Values from experiment

compound	resistivity (measured) [μΩ cm]
CrN (Fm-3m, rock salt)	640
La (hexagonal, 298 K)	57